Measured properties

| formula | heat capacity [cal/(mol K)], experimental |
|---|---|
| Pt (mean between 0 and 100 C, 273 to 373 K) | 6.21 |
| PbMoO4 (mean over range, 292 to 322 K) | 30.4 |
| Au (298 K) | 6.2 |
| HBO2 (298 K) | 13.039 |
| Na2SO4 (289 to 371 K) | 32.8 |
| LiHF2 (298 K) | 16.77 |
| RbF (298 K) | 12.062 |
| NbO2 (298 K) | 13.74 |
| Mo (278 K) | 5.65 |
| AgF(H2O)2 (298 K) | 31 |
| CaF2 (298 K) | 17.1 |
| As (α, gray, 298 K) | 5.89 |
| K2CuCl4(H2O)2 (mean over range, 292 to 323 K) | 63 |
| Mg (constant pressure, 293 K) | 6 |
| LiClO4 (298 K) | 25.1 |
| NbC (298 K) | 8.88 |